compound, source, density [g/cm³]
ZrH2 (298 K), measured, 5.6
SiO2 (amorphous), measured, 2.201
NaFe3Al6(BO3)3Si6O18(OH)4 (schorl (tourmaline)), measured, 3.276
"Al2O3 (amorphous, film)", measured, 3.1
LiAl5O8 (cubic), measured, 3.6
Ni2Fe(CN)6, measured, 1.892
"Mg3(AsO4)2(H2O)8 (hoernesite, monoclinic)", measured, 2.6
"CaSO4 (anhydrite, pigment, specific gravity)", measured, 2.93
Se4S4, measured, 3.29
Cu (printed as specific gravity), measured, 8.94
"Pb6As2O7Cl4 (ecdemite, measured specific gravity)", measured, 7.14
"MnB (orthorhombic, theoretical density from lattice)", measured, 6.36
LiTaO3 (R3c), measured, 7.454
"CdYb2S4 (Fd-3m, spinel)", measured, 5.79
"AgInS2 (I-42d, chalcopyrite, low-temperature form)", measured, 5
HoB4, measured, 6.87
Ni3C (298 K), measured, 7.95
"Si3N4 (ceramic, hot pressed, under 1% porosity, 298 K)", measured, 3.18
Li2NH, measured, 1.48
SiO2 (low (α) tridymite), measured, 2.26
In(OH)3, measured, 4.33
CoAsS, measured, 6.33
(NH4)3Tc2Cl8(H2O)2 (directly measured density), measured, 2.4
Cs3In3P12O36 (calculated from X-ray cell), measured, 3.405